PuMnO3 (perovskite, from unit-cell volume) | experimental | density 9.956 g/cm³
NbBO4 (I41/amd, zircon type) | experimental | density 5.27 g/cm³
Zn(IO3)2(H2O)2 (298 K) | experimental | density 4.223 g/cm³
P (orthorhombic black) | experimental | density 2.69 g/cm³
Te (hexagonal, 293 K) | experimental | density 6.25 g/cm³
BaSr0.5Re0.5O3 (perovskite, from unit-cell volume) | experimental | density 6.98 g/cm³
Au6Hg5 (P63/mcm, hexagonal, in equilibrium with Hg) | experimental | density 16.875 g/cm³
Ge (given as specific gravity, 293 K) | experimental | density 5.32 g/cm³